{"formula": "Gd2(WO4)3", "source": "experimental", "monoclinic angle β [°]": 110}
{"formula": "Sr2YTaO6 (rock-salt-ordered double perovskite)", "source": "experimental", "monoclinic angle β [°]": 90}
{"formula": "KFeS2 (mC16)", "source": "experimental", "monoclinic angle β [°]": 112}
{"formula": "ZnWO4 (wolframite)", "source": "experimental", "monoclinic angle β [°]": 89}
{"formula": "Ca12Al2Si18O33(OH)36 (tacharanite)", "source": "experimental", "monoclinic angle β [°]": 114}
{"formula": "NaZn3(AsO4)(AsO3OH)2 (alluaudite type, 293 K)", "source": "experimental", "monoclinic angle β [°]": 113}
{"formula": "LaB5O8(OH)NO3(H2O)3", "source": "experimental", "monoclinic angle β [°]": 90}
{"formula": "NaNbO2F2 (monoclinic)", "source": "experimental", "monoclinic angle β [°]": 102}